Experimental results

Experiment gives Ta1.15S2 (R3m, 3R, approximate composition) a unit cell of a = 3.31 Å, c = 18.2 Å.